composition	unit cell (experimental)
La0.667Ca0.333MnO3	a = 5.47 Å, b = 5.47 Å, c = 7.74 Å
Te(OH)6(NH4)2SO4	a = 13.74 Å, b = 6.63 Å, c = 11.4 Å
AlCl3 (AlCl3 type)	b = 10.25 Å
SmBa2Cu3O6.9 (powder, 293 K)	a = 3.86 Å, b = 3.89 Å, c = 11.72 Å
BaWO4 (tetragonal)	a = 5.65 Å, c = 12.72 Å
Sb2S2O (kermesite)	a = 8.15 Å, b = 10.71 Å, c = 5.79 Å
Ga0.47In0.53As (lattice-matched to InP)	a = 5.87 Å
FeAl (cubic, cP2)	a = 2.9 Å
Mn5(SiO4)2(OH)2 (alleghanyite)	a = 8.27 Å, b = 4.85 Å, c = 10.72 Å
DyCrO3 (orthorhombic)	a = 5.26 Å, b = 5.52 Å, c = 7.56 Å
Cs (bcc)	a = 6.13 Å
Ca2YRuO6 (rock-salt-ordered double perovskite)	a = 5.68 Å, b = 5.75 Å, c = 8.07 Å
EuTl (Pm-3m, CsCl type, 298 K)	a = 3.98 Å
Ca2Al2.938Fe0.062Si3O12(OH) (zoisite, synthetic, 298 K)	a = 16.2 Å, b = 5.55 Å, c = 10.03 Å
Si0.233V0.751O0.016 (Pm-3n, A15)	a = 4.73 Å
Mg0.125Al0.25Mn2.625O4 (tetragonal spinel)	a = 8.02 Å, c = 9.15 Å